KBF4 (barite type) by measurement -> unit cell a = 8.67 Å, b = 5.49 Å, c = 7.03 Å
AgBa4Ga5As8 (orthorhombic) by measurement -> unit cell a = 7.48 Å, b = 18.58 Å, c = 6.76 Å
Rh0.39Cr0.61 (P63/mmc, ε hcp, quenched from 800 °C) by measurement -> unit cell a = 2.67 Å, c = 4.28 Å
I (oC8, 298 K) by measurement -> unit cell a = 7.27 Å, b = 4.8 Å, c = 9.8 Å
Ba(Ni0.33Ta0.67)O3 (hexagonal ordered perovskite, Ba(Sr0.33Ta0.67)O3 structure) by measurement -> unit cell a = 5.76 Å, c = 7.05 Å
ZnSe (cubic cell) by measurement -> unit cell a = 5.67 Å
NaClO3 (P213) by measurement -> unit cell a = 6.58 Å
K2W2O7 by measurement -> unit cell a = 3.88 Å, b = 13.65 Å, c = 5.96 Å
TiB2 (P6/mmm, AlB2 type (C32)) by measurement -> unit cell a = 3.03 Å, c = 3.21 Å
Cr3V3RhCo (γ, untempered) by measurement -> unit cell a = 2.94 Å
FeS (P-62c, troilite) by measurement -> unit cell a = 5.96 Å, c = 11.75 Å
Ge8Sb2Te11 (trigonal, 92 K) by measurement -> unit cell a = 4.2 Å, c = 10.46 Å
Rb0.7(C59N)2 (P63/mmc, hexagonal, 298 K) by measurement -> unit cell a = 9.87 Å, c = 16.12 Å
EuTe (Fm-3m, NaCl type) by measurement -> unit cell a = 6.6 Å
Mn2VGa (Fm-3m, L21, 298 K) by measurement -> unit cell a = 5.91 Å
Ba2CuO3.39 (orthorhombic, furnace-cooled, metastable at room temperature) by measurement -> unit cell a = 4.09 Å, b = 3.9 Å, c = 12.92 Å
Pr3Co13B2 (P6/mmm, 298 K) by measurement -> unit cell a = 5.07 Å
Li2PdSn (cubic, modified Li3Bi type (L2_1C)) by measurement -> unit cell a = 6.31 Å
Al4SiO8 (mullite, approximate, quenched from melt) by measurement -> unit cell a = 7.6 Å, b = 7.7 Å, c = 2.9 Å
ZnGa2Te4 (structure assignment uncertain, 298 K) by measurement -> unit cell a = 5.94 Å, c = 11.87 Å
K0.45Mn0.55Cl1.55 (powder, solid solution with 55 mol% MnCl2, probably cubic) by measurement -> unit cell a = 4.99 Å
PbFeO2.5 (brownmillerite-type (tetragonal)) by measurement -> unit cell a = 7.79 Å, c = 15.85 Å
UV3O10.33 by measurement -> unit cell a = 12 Å, b = 6.9 Å, c = 16.71 Å
HfOsP (P-62m, ordered Fe2P type) by measurement -> unit cell a = 6.42 Å, c = 3.79 Å